Measured properties

Experiment gives Ga2O3 (β, E parallel to c, Mg-doped, (010) plane, polarized transmittance, along c, 298 K) a smallest direct gap of 4.48 eV.